Laboratory data

composition, source, unit cell
"NH4NO3 (Pm-3m, I, CsCl type, high-temperature form, 125-169 C)", measured, a = 4.4 Å
"Ba10(P0.70Mn0.30O4)6F2 (P63/m, apatite)", measured, "a = 10.21 Å, c = 7.74 Å"
CsCdNdTe3 (orthorhombic), measured, "a = 4.57 Å, b = 16.75 Å, c = 11.97 Å"
"SiO2 (coesite, 298 K)", measured, a = 7.17 Å
Lu2Ni10B5 (298 K), measured, "a = 17.5 Å, b = 8.89 Å, c = 9.42 Å"
TiO2 (brookite), measured, "a = 9.18 Å, b = 5.46 Å, c = 5.14 Å"
Na7Np6F31 (R-3), measured, c = 9.73 Å
HoNi3Al16 (orthorhombic), measured, "a = 3.99 Å, b = 15.75 Å, c = 26.92 Å"